Measured properties

formula, source, activation energy of diffusion [eV]
"Si0.6Ge0.4 (unstrained, for Ge)", experimental, 3.7
"Ni (above Curie point, best fit to compiled data, for H)", experimental, 0.42
Ag (for Au), experimental, 2
"CdTe (Te saturation, for In, 773 to 1073 K)", experimental, 1.1
"InSb (average D at low concentration, for Zn)", experimental, 0.7
"AgI (α, for Ag, 653 to 828 K)", experimental, 0.16
"Zn (P63/mmc, hcp, for Zn, along c, 573 to 692 K)", experimental, 0.94
"BaF2 (Fm-3m, fluorite, intrinsic, for F)", experimental, 1.6
"Ni (fcc, for T, 670 to 1270 K)", experimental, 0.4
"AgBr (for Ag, 473 to 623 K)", experimental, 0.72
"ZnSb (polycrystal, lattice term, above 400 C, for Sb, 673 to 773 K)", experimental, 1.8
"Si (amorphous, film, a-Si:H, 19.5 at.% H, p-type, 1e-3 B2H6/SiH4 in gas, for H)", experimental, 1.1
"Ge (approximate, vacancy-mediated self-diffusion at elevated temperatures, for Ge)", experimental, 3
"SiO2 (amorphous, Type II vitreous silica, for Na, 523 to 873 K)", experimental, 1.2
W (for Th), experimental, 5.2
"SiO2 (amorphous, film, Ga oxide vapour source, for Ga)", experimental, 4.2